{"formula": "NaSn2F5 (for Sn)", "source": "measured", "quadrupole splitting [mm/s]": 1.86}